{"formula": "C (polycrystal, graphite, corrected to zero porosity, 373 K)", "source": "lab-measured", "thermal conductivity [W/(m K)]": 178}
{"formula": "Cu (113 to 973 K)", "source": "lab-measured", "thermal conductivity [W/(m K)]": 380}
{"formula": "Ag (99.99+% pure, 103 K)", "source": "lab-measured", "thermal conductivity [W/(m K)]": 449}
{"formula": "LuVO4 (Nd-doped laser crystal)", "source": "lab-measured", "thermal conductivity [W/(m K)]": 9.8}